Measured properties

formula	linear thermal expansion coefficient (measured) [10⁻⁶/K]
Cu (polycrystal, fire-refined tough pitch copper, 99.88% Cu, 293 to 373 K)	17
Co (wrought, 293 to 473 K)	14
SiO2 (amorphous, fused silica, 99.9 wt% SiO2)	0.55
ZrC	8.6
ZrW2O8 (α (cubic), below 423 K)	-8.7
ZrC0.97	6.7
Al0.9955Zr0.0045 (polycrystal, rapidly quenched foil, 1.5 wt% Zr, 293 K)	21
SiC (ceramic, sintered with 2-3 wt% Al2O3)	4.7
Mn (γ, tetragonal, stabilized at room temperature, 273 to 373 K)	15
CaCO3 (calcite, in the basal plane, 638 K)	-3.8
ZrSiO4 (I41/amd, zircon, in the basal plane)	3.7
W (certified reference material, 100 K)	2.9
CdSiP2 (I-42d, along a, 300 to 570 K)	11
CsI (Pm-3m, CsCl type, undoped)	49
SiC (hexagonal, along c)	4.7
Cu (10 K)	0.03